compound	defect level below the conduction band (measured) [meV]
SiC (6H, donor, for N)	125
Si (donor, neutral, substitutional, 1s(A1) ground state, for As, 10 K)	53.77